Measured properties

Q: What transition pressure has been measured for CsBr (Pm-3m, B2, to tetragonal)?
A: 53 GPa.

Task: give the experimental result for CuGeO3 (orthorhombic (II), to monoclinic distorted phase, methanol:ethanol medium).
Answer: transition pressure 20.5 GPa

Q: What transition pressure has been measured for InP (F-43m, zincblende, to NaCl structure, on loading)?
A: 10 GPa.

Q: What transition pressure has been measured for AlN (P63mc, ceramic, wurtzite, approximate, under shock loading; to inferred sodium chloride structure)?
A: 20 GPa.

Q: What transition pressure has been measured for Sm (hR3 (Sm type), to hP4 (La type), 298 K)?
A: 6 GPa.

Task: give the experimental result for AgNO3 (I-II transition, 391.9 K).
Answer: transition pressure 0.4903 GPa

Q: What transition pressure has been measured for AgI (II, to III, 373 K)?
A: 0.2746 GPa.

Q: What transition pressure has been measured for FeO (wüstite, to rhombohedral hcp structure; Fe-deficient sample, 298 K)?
A: 17 GPa.

Q: What transition pressure has been measured for Sn (to bcc, 300 K)?
A: 40.8 GPa.

Q: What transition pressure has been measured for AlN (P63mc, wurtzite, to rock-salt, appearance of opacity)?
A: 16.5 GPa.

Q: What transition pressure has been measured for Bi (II, to Bi III, 298 K)?
A: 2.69 GPa.

Q: What transition pressure has been measured for SiC (F-43m, 3C (zinc-blende, B3), to rocksalt (B1), laser-heated)?
A: 74 GPa.

Q: What transition pressure has been measured for Bi (II, to Bi III, 298 K)?
A: 2.7 GPa.

Q: What transition pressure has been measured for SmS (gold, to magnetically ordered metallic state, approximate, 3 K)?
A: 2 GPa.

Q: What transition pressure has been measured for Cs (298 K)?
A: 2.2849 GPa.

Q: What transition pressure has been measured for Te (β (β-Te type, mP4), to γ, oP4)?
A: 6.6 GPa.

Task: give the experimental result for ZnSiO3 (clinopyroxene, to ilmenite structure, 1273 K).
Answer: transition pressure 11 GPa

Q: What transition pressure has been measured for Si (I41/amd, beta-tin, to intermediate orthorhombic phase)?
A: 14 GPa.

Task: give the experimental result for P (rhombohedral, to simple cubic structure, approximate).
Answer: transition pressure 10 GPa

Q: What transition pressure has been measured for AgGaS2 (second pressure-induced transition, from the high-pressure phase formed at 4.2 GPa to an unspecified structure, 298 K)?
A: 11.6 GPa.

Task: give the experimental result for FeCr2O4 (cubic spinel, to tetragonal, approximate, 298 K).
Answer: transition pressure 12 GPa

Task: give the experimental result for EuO (Fm-3m, NaCl type, to CsCl structure, approximate).
Answer: transition pressure 40 GPa

Task: give the experimental result for CaH2 (PbCl2 type, to Ni2In type).
Answer: transition pressure 15 GPa

Q: What transition pressure has been measured for Bi2O3 (P-421c, β, second-order isostructural transition, methanol-ethanol medium)?
A: 2 GPa.

Q: What transition pressure has been measured for O (β, to δ phase)?
A: 9.6 GPa.

Q: What transition pressure has been measured for KH (Fm-3m, NaCl type, to CsCl type)?
A: 4 GPa.

Task: give the experimental result for Cs (II, to Cs III, 298 K).
Answer: transition pressure 4.2 GPa

Q: What transition pressure has been measured for NaClO3 (II, to phase IV, 443 K)?
A: 2.4164 GPa.

Task: give the experimental result for C (graphite, uniaxial stress along c, to metastable superhard phase (not diamond), along c).
Answer: transition pressure 14 GPa

Task: give the experimental result for La (hR8 (trigonally distorted fcc), to cF4 (fcc), re-entrant).
Answer: transition pressure 60 GPa

Task: give the experimental result for Cs (Cs-III, fcc, to Cs-IV, 8-coordinate).
Answer: transition pressure 4.3 GPa

Task: give the experimental result for GaFeO3 (Pnma, orthorhombic Pbnm, to isostructural Pbnm with volume drop, first-order, increasing pressure).
Answer: transition pressure 53 GPa